Measured properties

Q: What static permittivity has been measured for (Ta2O5)0.92(TiO2)0.08 (film, β-Ta2O5 type, orthorhombic, maximum value, 900 C anneal, on Si with about 2 nm interfacial oxide)?
A: 16.

Q: What static permittivity has been measured for YGdBaCuO5 (ceramic, microwave frequency)?
A: 14.

Task: give the experimental result for Sm0.8Y0.2TiNbO6 (ceramic, microwave frequency).
Answer: static permittivity 30

Task: give the experimental result for SiO2 (α-quartz, constant stress (free), along c, 293 K).
Answer: static permittivity 4.634

Q: What static permittivity has been measured for AlN (ceramic, commercial sintered substrate)?
A: 8.6.

Q: What static permittivity has been measured for Ba2Ti9O20 (microwave dielectric resonator material, undoped)?
A: 34.6.

Task: give the experimental result for Ba4Nd9.3333Ti16Ga2.6667O54 (ceramic, tungsten bronze, microwave frequency).
Answer: static permittivity 70.3

Task: give the experimental result for Ar (solid, 20 K).
Answer: static permittivity 1.63

Task: give the experimental result for Na0.4606Bi0.4606Ba0.0588Sr0.02TiO3 (ceramic, perovskite, at 1 kHz).
Answer: static permittivity 2018

Q: What static permittivity has been measured for MgTiO3 (ceramic, at 1 MHz)?
A: 17.

Q: What static permittivity has been measured for GaAs (at microwave frequencies)?
A: 12.9.

Task: give the experimental result for ZnO (P63mc, film, wurtzite, c-axis-oriented sputtered film).
Answer: static permittivity 11

Task: give the experimental result for Ba3Zn0.1Co0.9NbTaO9 (ceramic, perovskite, at microwave frequency, over 95.5% dense).
Answer: static permittivity 33.31

Q: What static permittivity has been measured for Ca5NbTaTiO12 (ceramic, at microwave frequency)?
A: 43.

Q: What static permittivity has been measured for BN (pyrolytic, microwave to millimeter-wave)?
A: 5.12.

Task: give the experimental result for CoNb2O6 (at 5-500 kHz, along c, 298 K).
Answer: static permittivity 33

Q: What static permittivity has been measured for GaAs (sphalerite)?
A: 12.5.

Task: give the experimental result for La5GaTi3O15 (ceramic, microwave frequency).
Answer: static permittivity 36.2

Task: give the experimental result for HCl (Fm-3m, β, 158.9 K).
Answer: static permittivity 15.2

Q: What static permittivity has been measured for TlBr?
A: 29.8.

Q: What static permittivity has been measured for C?
A: 5.5.

Q: What static permittivity has been measured for Pb0.57Bi0.43Ti0.57Sc0.43O3 (perovskite, eps33 at constant stress)?
A: 3000.

Q: What static permittivity has been measured for Sr(Ga0.5Ta0.5)O3 (cubic)?
A: 26.9.

Q: What static permittivity has been measured for KTiOAsO4 (orthorhombic, unclamped, along axis 3)?
A: 18.